{"formula": "Na4Mg9Al4Cl12(OH)22 (koenenite)", "source": "measured", "density [g/cm³]": 2}
{"formula": "KMnYb3F12 (tetragonal)", "source": "measured", "density [g/cm³]": 7.5}
{"formula": "Al2O3 (hexagonal, 298 K)", "source": "measured", "density [g/cm³]": 4}
{"formula": "Al2Si2O5(OH)4 (kaolinite, specific gravity relative to water)", "source": "measured", "density [g/cm³]": 2.6}